Reported measurements

formula & method & density [g/cm³] \\
\hline
GdOF & experiment & 7.67 \\
CuSeO4(H2O)5 (triclinic, 298 K) & experiment & 2.56 \\
PbFCl (matlockite) & experiment & 7.12 \\
Al2O3 (specific gravity, 293 K) & experiment & 3.99 \\
Ca2Al2Si3O10(OH)2 (prehnite, mineral specific gravity) & experiment & 2.88 \\
CaCO3 (chalk, specific gravity) & experiment & 2.7 \\
Ga (α-Ga, 251 K) & experiment & 5.92 \\
TlSr2I5 (approximate, Eu-doped) & experiment & 5.3 \\